Laboratory data

formula, source, unit cell
Na7Al2Sb5 (monoclinic), lab-measured, "a = 8.19 Å, b = 13.59 Å, c = 7.72 Å"
"Cu (Fm-3m, fcc, approximate, high temperature near melting point)", lab-measured, a = 3.688 Å
Na2CO3 (natrite), lab-measured, "a = 8.905 Å, b = 5.237 Å, c = 6.045 Å"
"GaAs (F-43m, zincblende, low temperature)", lab-measured, a = 5.65 Å
"NiTiO3 (R-3, ilmenite)", lab-measured, "a = 5.032 Å, c = 13.792 Å"
"SrSe (Fm-3m, NaCl type)", lab-measured, a = 6.232 Å
"SiO2 (high tridymite (β), hexagonal, high-temperature phase)", lab-measured, "a = 5.03 Å, c = 8.22 Å"
"Na4Al3Si9O24Cl (P42/n, marialite)", lab-measured, "a = 12.059 Å, c = 7.587 Å"
Ce4B2N5 (monoclinic), lab-measured, "a = 12.382 Å, b = 3.573 Å, c = 9.052 Å"
"MnSiF6(H2O)6 (R-3, trigonal (I6_1))", lab-measured, "a = 9.71 Å, c = 9.73 Å"
"TiCu3 (β, D0a, phase stable below about 600 C)", lab-measured, "a = 5.15 Å, b = 4.34 Å, c = 4.52 Å"
"Cu5FeS4 (bornite, isometric (high form), disordered high-temperature form, stable above 228 C)", lab-measured, a = 5.5 Å